## K0.96Li0.04Ta0.62Nb0.38O3 (perovskite, spatial average; average composition, Nb content oscillating along growth axis)
Lab-measured results
ferroelectric Curie temperature: 294 K

## Rb2ZnCl4 (first-order, incommensurate to commensurate improper ferroelectric phase)
Lab-measured results
ferroelectric Curie temperature: 192 K

## BiFeO3 (perovskite)
Lab-measured results
ferroelectric Curie temperature: 1083 K

## KH2AsO4
Lab-measured results
ferroelectric Curie temperature: 96.5 K

## KH2PO4 (on cooling, tetragonal to orthorhombic)
Lab-measured results
ferroelectric Curie temperature: 123 K

## Sr0.25Ba0.75Nb2O6
Lab-measured results
ferroelectric Curie temperature: 470 K

## Bi4Ti2Nb0.5Fe0.5O12 (ceramic)
Lab-measured results
ferroelectric Curie temperature: 903 K

## CoCr2O4 (Fd-3m)
Lab-measured results
ferroelectric Curie temperature: 27 K

## Ca3CoMnO6 (R-3c)
Lab-measured results
ferroelectric Curie temperature: 16.5 K

## Nd0.5Y0.5MnO3 (approximate, onset of cycloidal spin order)
Lab-measured results
ferroelectric Curie temperature: 24 K

## PbCd0.24Nb0.48Ti0.28O3 (perovskite, morphotropic phase boundary composition)
Lab-measured results
ferroelectric Curie temperature: 653 K

## Gd2(MoO4)3 (extrapolated onset)
Lab-measured results
ferroelectric Curie temperature: 429.5 K